Laboratory data

Measurements on Al (400 K) yield a resistivity of 3.9 μΩ cm.
By experiment, one obtains for YBa2Cu3O7 (film, epitaxial film, in the basal plane, 100 K) a resistivity of 78 μΩ cm.